Laboratory data

Al0.2Ga0.8N (film, 1.1e+19 carriers per cm³, n-type, undoped, as grown by MOCVD, Hall, 298 K) | experimental | electron mobility 2.2 cm²/(V s)
BP (zincblende, approximate, 300 K) | experimental | electron mobility 40 cm²/(V s)
ZnO (film, 6.9e+21 carriers per cm³, heavily Ga-doped, RF sputtered on SiO2/Si, 298 K) | experimental | electron mobility 0.62 cm²/(V s)
Hg0.795Cd0.205Te (F-43m, zincblende, 77 K) | experimental | electron mobility 300000 cm²/(V s)
AgBr (Fm-3m, sodium chloride structure, bulk crystal, trap-limited drift mobility, drift, 298 K) | experimental | electron mobility 60 cm²/(V s)
In2O3 (film, 6e+20 carriers per cm³, Sn-doped (ITO), spray deposited, Hall) | experimental | electron mobility 36 cm²/(V s)
ZnSe | experimental | electron mobility 200 cm²/(V s)
V2O3 (corundum, metallic phase, n-type Hall coefficient, Hall, 300 K) | experimental | electron mobility 0.6 cm²/(V s)
CdS (highest experimental value, Hall, 77 K) | experimental | electron mobility 5000 cm²/(V s)
GaN (film, n-type, unintentionally doped, peak mobility, 5e16 cm-3 electrons at 300 K, Hall, 130 K) | experimental | electron mobility 1450 cm²/(V s)
CdTe (highest experimental value, Hall, 300 K) | experimental | electron mobility 1050 cm²/(V s)
CdTe (cubic, 300 K) | experimental | electron mobility 1000 cm²/(V s)
CdS (9e+16 carriers per cm³, n-type, Ga-doped, Hall, 298 K) | experimental | electron mobility 295 cm²/(V s)
Al0.75Ga0.25As0.06Sb0.94 (film, 6e+16 carriers per cm³, n-type, Te-doped, MBE-grown, 300 K) | experimental | electron mobility 10 cm²/(V s)
Si (guide value, pure material, 300 K) | experimental | electron mobility 1500 cm²/(V s)
InSb (bulk, 300 K) | experimental | electron mobility 75000 cm²/(V s)